Measurements on Fe0.992Al0.008 (for Fe, 1273 to 1523 K) yield a diffusion prefactor D0 of 5.13 cm²/s.

By experiment, one obtains for InSb (for Sn) a diffusion prefactor D0 of 5.5e-08 cm²/s.

By experiment, one obtains for Ni (polycrystal, for Fe, 1298 to 1548 K) a diffusion prefactor D0 of 5.83 cm²/s.

By experiment, one obtains for Ta (self-diffusion, for Ta) a diffusion prefactor D0 of 0.124 cm²/s.

By experiment, one obtains for Tl (polycrystal, bcc, for Au, 513 to 573 K) a diffusion prefactor D0 of 0.00052 cm²/s.

By experiment, one obtains for UN (Fm-3m, polycrystal, rock-salt, nitrogen-rich UN(1+δ), for U, 1693 to 2103 K) a diffusion prefactor D0 of 0.075 cm²/s.

Measurements on Al0.42Co0.58 (polycrystal, for Co, 1273 to 1473 K) yield a diffusion prefactor D0 of 184 cm²/s.

By experiment, one obtains for Pr (polycrystal, β, for Fe, 1075 to 1180 K) a diffusion prefactor D0 of 0.004 cm²/s.